Measured properties

- LiClO3(H2O)3: melting point (lab-measured) 8 °C